Reported measurements

[measured] TlBr (polaron mass, 100 ellipsoid, at 5 K or lower, longitudinal, 5 K): hole mass = 0.55 m_e
[measured] PbTe (single valley, L-point maximum, transverse, 298 K): hole mass = 0.02 m_e
[measured] PbTe (from low-temperature measurements, longitudinal): hole mass = 0.31 m_e
[measured] Bi2Te3 (band curvature mass of one valley, longitudinal, 298 K): hole mass = 0.21 m_e
[measured] GaSb (light holes): hole mass = 0.044 m_e
[measured] AlSb (density-of-states): hole mass = 0.9 m_e
[measured] ZnSe (cubic (Td), heavy holes): hole mass = 0.8 m_e
[measured] PbTe (mean value): hole mass = 0.29 m_e